Experimental results

## SnO2 (at 589 nm)
Experimental results
refractive index: 2.09

## As2Se3 (amorphous, film, at 1550 nm, after light exposure)
Experimental results
refractive index: 2.93

## AlO(OH) (Cmcm, at 589 nm, boehmite, greatest principal value)
Experimental results
refractive index: 1.665

## ZnSe (polycrystal, CVD, infrared)
Experimental results
refractive index: 2.42